Values from experiment

In the laboratory, Pb (approximate value) shows a Young's modulus of 16 GPa. In the laboratory, C (amorphous, film, a-C, sputtered, 25% sp3) shows a Young's modulus of 140 GPa. According to lab measurements, VC (293 K) has a Young's modulus of 421.69 GPa. According to lab measurements, Hf0.44Zr0.44Ti0.12CoSb0.8Sn0.2 (polycrystal, half-Heusler, p-type, nanograined bulk) has a Young's modulus of 221 GPa.